Reported measurements

FeOOH (goethite (α), natural stoichiometric goethite) | measured | Néel temperature 398 K
Ca(Fe0.949Co0.051)2As2 (combined spin-density-wave and structural transition) | measured | Néel temperature 128 K
DyBa2Cu3O7 (oxygen content 7-x) | measured | Néel temperature 0.9 K
ErNi2B2C | measured | Néel temperature 7 K
Eu3O4 | measured | Néel temperature 5.3 K
Ho (P63/mmc, hcp, approximate, onset of helical order) | measured | Néel temperature 132 K
Dy (α, hexagonal) | measured | Néel temperature 178 K
NdFeO3 (Fe sublattice ordering) | measured | Néel temperature 697 K
CeB6 (cubic) | measured | Néel temperature 2.3 K
Pr0.5Sr0.5MnO3 (bulk, ferromagnetic to antiferromagnetic transition) | measured | Néel temperature 150 K
MnGe (P213, B20, approximate; long-period helical magnetic order) | measured | Néel temperature 170 K
TbCoSi2 (Cmcm, CeNiSi2 type) | measured | Néel temperature 18.5 K
DyCrO3 (Pnma, distorted perovskite, Cr3+ sublattice ordering, for Cr) | measured | Néel temperature 146 K
DyP (Fm-3m, NaCl type) | measured | Néel temperature 8 K
SeMnO3 (Pnma, powder, perovskite) | measured | Néel temperature 53.5 K